Reported measurements

YMnO3 (approximate) | measured | spontaneous polarisation 6 μC/cm²